formula, source, magnetic order
FeO (rhombohedral), measured, antiferromagnetic
"FeOOH (β, akaganeite)", measured, antiferromagnetic
EuSe (phase below 1.8 K), measured, antiferromagnetic
"La0.88MnO2.82 (orthorhombic (O'), A-type)", measured, antiferromagnetic
"TiFe2 (P63/mmc, MgZn2 type, titanium-rich range, 33.3-35.2 at.% Ti; Fe on h sites orders)", measured, antiferromagnetic
"Tb (low temperature, below an intermediate antiferromagnetic phase)", measured, ferromagnetic
"UOS (P4/nmm, PbFCl type, + + - - stacking of ferromagnetic (001) planes)", measured, antiferromagnetic
TbO2 (Fm-3m), measured, antiferromagnetic
"NiS (α, NiAs type)", measured, antiferromagnetic
PtMn3, measured, antiferromagnetic
"FeP (Pnma, helical)", measured, antiferromagnetic
"NaFe3(SO4)2(OH)6 (R-3m, jarosite, 120 degree q=0 type structure)", measured, antiferromagnetic
Cr (incommensurate spin-density wave), measured, antiferromagnetic
"BiFeO3 (film, epitaxial, high strain, pseudo-collinear G-type)", measured, antiferromagnetic
"Fe2O3 (α, hematite, canted, weakly magnetic)", measured, antiferromagnetic
CoUO4 (orthorhombic), measured, antiferromagnetic